For zinc disulfide, E_g = 2.7 eV.

The band gap of cadmium indium sulfide is approximately 2.28 eV.

For RbGaGeS4, the band gap is 3.26 eV.

What is the band gap of Cu2MgSn3S8? It is 1.65 eV.

The conduction band of Ag3SI (β) lies about 1.11 eV above its valence band.

For lithium orthothiostannate (Li4SnS4), the band gap is approximately 3.54 eV.